[measured] Cu2Ge0.85Se3 (monoclinic): unit cell = a = 5.512 Å, b = 5.598 Å, c = 5.486 Å
[measured] CaSiO3 (wollastonite 1A): unit cell = a = 7.94 Å, b = 7.32 Å, c = 7.063 Å
[measured] ZrV2 (Fd-3m, MgCu2 type): unit cell = a = 7.43 Å
[measured] TbFe10Mo2 (I4/mmm, ThMn12 type): unit cell = a = 8.546 Å, c = 4.785 Å
[measured] YAl2 (Fd-3m, Cu2Mg type): unit cell = a = 7.843 Å
[measured] ZrI4 (I4, β, tetragonal): unit cell = a = 8.338 Å, c = 23.61 Å
[measured] TiNi3 (P63/mmc, DO24): unit cell = a = 5.09 Å, c = 8.29 Å
[measured] GeTe (Fm-3m, NaCl type): unit cell = a = 5.986 Å
[measured] NaH3(SeO3)2 (298 K): unit cell = a = 10.35 Å, b = 4.84 Å, c = 5.84 Å
[measured] (Ni0.75Zn0.25)3(PO4)2 (sarcopside): unit cell = a = 10.15 Å, b = 4.707 Å, c = 5.87 Å
[measured] Ni(OH)2 (P-3m1, brucite type): unit cell = a = 3.126 Å
[measured] CaBe2P2O8 (hurlbutite): unit cell = a = 8.8 Å, b = 8.29 Å, c = 7.81 Å